GaN (P63mc, wurtzite) | measured | electron mobility 990 cm²/(V s)
Si (7e+14 carriers per cm³, p-type substrate, minority electrons) | measured | electron mobility 1300 cm²/(V s)